Values from experiment

By experiment, one obtains for Na2SO4(H2O)10 a heat capacity of 622 J/(mol K).

By experiment, one obtains for Tc (298 K) a heat capacity of 25.88 J/(mol K).

Measurements on Al (293 K) yield a heat capacity of 24.27 J/(mol K).

Measurements on Al (99.5% commercial purity, 293 K) yield a heat capacity of 24.8 J/(mol K).

By experiment, one obtains for AgI (298 K) a heat capacity of 56.8 J/(mol K).

Measurements on Co (273 to 373 K) yield a heat capacity of 25.6 J/(mol K).

Measurements on CdO (298.15 K) yield a heat capacity of 43.64 J/(mol K).

Measurements on MgCl2 (298.15 K) yield a heat capacity of 71.29 J/(mol K).